ReSi1.75 exhibits a band gap of 0.15 eV.

B6Si is known to have a band gap of 0.5 eV.